V0.85Re0.15O2 (P42/mnm, powder, rutile, 295 K) | experimental | unit cell a = 4.59 Å, c = 2.85 Å
Cu2S (high-chalcocite, hexagonal (II), 425 K) | experimental | unit cell a = 3.96 Å, c = 6.72 Å
NaSH (B22) | experimental | unit cell a = 4.47 Å, c = 9.16 Å
LaCrO3 (powder, orthorhombic perovskite, setting with b as long axis) | experimental | unit cell a = 5.52 Å, b = 7.75 Å, c = 5.48 Å
Mg0.55Cd0.45Fe2O4 (Fd-3m, ceramic, spinel, sintered at 910 C with 2.5 wt% Bi2O3, minor Bi24Fe2O39 second phase, 303 K) | experimental | unit cell a = 8.51 Å
Zn3BPO7 (α, orthorhombic) | experimental | unit cell a = 8.44 Å, b = 4.88 Å, c = 12.75 Å
K3Co2F7 (I4/mmm, Sr3Ti2O7 type) | experimental | unit cell a = 4.07 Å, c = 21.16 Å
Ca2B(OH)4(AsO4) (I-4, cahnite) | experimental | unit cell a = 7.09 Å, c = 6.19 Å
ThCu3Mn2Cr2O12 (Im-3, CaCu3Mn4O12 type) | experimental | unit cell a = 7.32 Å
NH4Cl (Pm-3m, CsCl type, below 457 K) | experimental | unit cell a = 3.87 Å
SiO2 (β-cristobalite, cubic high-temperature phase, listed with 200-275 C) | experimental | unit cell a = 7.13 Å
ZnSe (F-43m, zincblende, 300 K) | experimental | unit cell a = 5.67 Å
Rb3Sb (Fm-3m, film, DO3) | experimental | unit cell a = 8.8 Å
RhB1.1 (P63/mmc, anti-NiAs type) | experimental | unit cell a = 3.31 Å, c = 4.22 Å
Gd(Fe0.67Al0.33)12 (I4/mmm, ThMn12 type) | experimental | unit cell a = 8.57 Å, c = 4.95 Å
ZnGa2Se4 (tetragonal) | experimental | unit cell c = 11 Å
KY(WO4)2 (monoclinic, C2/c setting) | experimental | unit cell a = 10.64 Å, b = 10.35 Å, c = 7.54 Å
BaTiO3 (Pm-3m, cubic perovskite, above 125 C) | experimental | unit cell a = 4.01 Å
SmCuSn (P63/mmc, CaIn2 type) | experimental | unit cell a = 4.55 Å, c = 7.48 Å
Lu1.6Ni20.8Cu0.3B6 (Fm-3m, 298 K) | experimental | unit cell a = 10.63 Å
Ti5Si3 (P63/mcm, D8_8) | experimental | unit cell a = 7.46 Å, c = 5.15 Å
Fe2TiO5 (pseudobrookite, phase in sintered bauxite tailings, 1300-1400 C) | experimental | unit cell a = 9.78 Å, b = 9.98 Å, c = 3.72 Å
Ni0.4Cu0.6Fe2O4 (Fd-3m, powder, cubic spinel) | experimental | unit cell a = 8.31 Å
Ni4.6Si2B (I4/mcm, W5Si3 type) | experimental | unit cell a = 8.63 Å, c = 4.29 Å